Laboratory data

composition, source, Seebeck coefficient [μV/K]
"Au3Cu (Pm-3m, ordered L1_2, 298 K)", measured, -1.6
"K (Im-3m, bcc, 273 K)", measured, -12.7